Laboratory data

Experiment gives Al (300 K) a thermal conductivity of 2.4 W/(cm K).

Experiment gives Gd (provisional value, along c, 298.2 K) a thermal conductivity of 0.108 W/(cm K).